Measurements on Al2O3 (R-3c, sapphire) yield a Knoop hardness of 1700 kgf/mm². By experiment, one obtains for Gd2O3 a Knoop hardness of 486 kgf/mm². By experiment, one obtains for TaZrC2 (100 g load) a Knoop hardness of 1670 kgf/mm². By experiment, one obtains for TiC (298 K) a Knoop hardness of 2460 kgf/mm². By experiment, one obtains for Al2SiO4F2 (topaz, 0.1 kgf load) a Knoop hardness of 1460 kgf/mm². Measurements on CaSO4(H2O)2 (gypsum) yield a Knoop hardness of 32 kgf/mm². By experiment, one obtains for B4C (abrasive grain) a Knoop hardness of 2800 kgf/mm². Measurements on HfN (approximate) yield a Knoop hardness of 2400 kgf/mm². Measurements on VC yield a Knoop hardness of 2800 kgf/mm². By experiment, one obtains for CaF2 (Fm-3m, fluorite, 100 g load) a Knoop hardness of 163 kgf/mm². Measurements on C (diamond, approximate) yield a Knoop hardness of 8000 kgf/mm². Measurements on BP (F-43m, zincblende) yield a Knoop hardness of 3260 kgf/mm². By experiment, one obtains for ZrC (100 g load, 298 K) a Knoop hardness of 1830 kgf/mm². By experiment, one obtains for CaCO3 (calcite) a Knoop hardness of 130 kgf/mm². By experiment, one obtains for Al2O3 (R-3c, (0001) face, sapphire, along [11-20]) a Knoop hardness of 2000 kgf/mm². Measurements on CaLa2S4 (I-43d, ceramic, cubic Th3P4 type) yield a Knoop hardness of 570 kgf/mm².